Experimental results

compound, source, elastic constant C44 [GPa]
"Ag (Fm-3m, fcc, 300 K)", measured, 46.5
CdTe (293 K), measured, 20.18
"Sn (tetragonal, adiabatic, 378 K)", measured, 19.8
"Ce (Fm-3m, γ)", measured, 19.4